Reported measurements

[experimental] NdFeO3 (orthorhombic perovskite): density = 6.97 g/cm³
[experimental] Te (293 K): density = 6.22 g/cm³
[experimental] KAlSi2O6 (leucite, mineral specific gravity): density = 2.47 g/cm³
[experimental] ZrB2 (hexagonal): density = 6.12 g/cm³